Experimental results

| compound | diffusion prefactor D0 [cm²/s], lab-measured |
|---|---|
| Pb (for Tl, 479 to 596 K) | 0.51 |
| Ca (for Ca, 773 to 1073 K) | 8.3 |
| Zr (β, high-energy term of two-exponential fit, for U, 1223 to 1773 K) | 0.36 |
| Zr (β, chemical diffusion, dilute solute, for C, 1173 to 1523 K) | 0.0048 |